According to lab measurements, AsH3 (triple point) has a melting point of -116.93 °C.